Experimental results

composition	bulk modulus (experimental) [GPa]
TaC0.994 (Fm-3m, polycrystal, B1, 298 K)	344
USb	73
Ag0.9267Mg0.0733	99.4
CaCO3 (R-3c, calcite, adiabatic, Hill average from measured single-crystal stiffnesses, 298 K)	76.79
FeO (cubic wustite, adiabatic, nonstoichiometric Fe_xO, 298 K)	155
C (Fd-3m, diamond, 298 K)	436
Gd (measurement temperature between 1 and 300 K)	38.3
MnCO3 (R-3c, rhodochrosite)	114
ScAlO3 (Pnma, orthorhombic perovskite, 298 K)	218
CsGa(SO4)2(H2O)12 (alum, from single-crystal elastic constants, 298 K)	20.4
ZrC	223.1
KBr (Fm-3m, NaCl structure, derived from adiabatic value, 800 K)	11.75
Mg (isothermal)	33.6
Mg1.74Fe0.26SiO4 (wadsleyite (β), adiabatic)	175.4
BaFeSi4O10 (gillespite I, tetragonal, isothermal)	62
AgCl (isothermal, from elastic constants, 300 K)	42